Laboratory data

| formula | transverse speed of sound [km/s], experimental |
|---|---|
| TlCdF3 (Pm-3m, cubic perovskite, Hill average of single-crystal elastic constants, 298 K) | 1.8 |
| Si | 5.3 |
| Sr(NO3)2 (Hill average of single-crystal elastic constants, 298 K) | 2.2 |
| SiO2 (polycrystal, α-quartz) | 4.1 |
| TeO2 (slow shear mode) | 0.62 |
| Mg2SiO4 (forsterite, displacement along [100], along [011]) | 5 |
| AgBr (along [111], 293 K) | 1.2 |
| SiO2 (amorphous, 298 K) | 3.8 |
| Fe (α, polarised along [1-10], along [110], 293 K) | 2.5 |
| LiIO3 (along Y) | 2.5 |
| CaF2 (Fm-3m, fluorite, Hill average of single-crystal constants, 298 K) | 3.7 |
| Al2O3 (R-3c, polycrystal, α-corundum structure, bulk density 3.972 g/cm3) | 6.4 |
| Al2O3 (R-3c, slow shear, along [11-20], 300 K) | 5.8 |
| SiO2 (P42/mnm, stishovite, 300 K) | 7.2 |
| BeO (P63mc, wurtzite, Hill average of single-crystal elastic constants, 298 K) | 7.3 |
| Hg2I2 (tetragonal, Hill average of single-crystal elastic constants, 298 K) | 0.86 |
| CaF2 (Fm-3m, fluorite, Hill average of single-crystal constants, 295.5 K) | 3.7 |
| LiTaO3 (along X) | 4.2 |
| CaAl2Si2O8 (polycrystal, anorthite, hot-isostatic-pressed, ambient pressure, 298 K) | 3.9 |
| MgAl7O11.5 (Fd-3m, spinel, along [100]) | 6.6 |
| MgO (Fm-3m, rock salt, Hill average from single-crystal constants, 298 K) | 6 |
| MgAl5.2O8.8 (Fd-3m, polycrystal, spinel, Hill average from single-crystal data) | 5.7 |
| InP (F-43m, zincblende, 300 K) | 3.1 |
| SrTiO3 (perovskite, isotropic aggregate) | 4.8 |
| PbMoO4 (polarised along [001], along [100]) | 2 |
| CdS (piezoelectrically active shear mode, 300 K) | 1.8 |
| FeBO3 (approximate, polarised parallel to static magnetic field, along c) | 4.8 |
| Pr | 1.5 |
| BeO (ceramic, Thermalox grade, sample density 2.84 g/cm3) | 7 |
| BN (F-43m, zinc blende, C44 mode, derived from elastic constants, along [110], 300 K) | 12 |
| Ge (along [111], 293 K) | 3 |
| Na0.76Ca0.24Al1.24Si2.76O8 (plagioclase, displacement along [001], along [010]) | 2.8 |